## Ho (hexagonal, 298 K)
Measured results
elastic constant C11: 76.5 GPa

## MgO (Fm-3m, periclase, 298 K)
Measured results
elastic constant C11: 297.8 GPa

## MgAg
Measured results
elastic constant C11: 85 GPa

## Zr (P63/mmc, hcp, 673 K)
Measured results
elastic constant C11: 125.7 GPa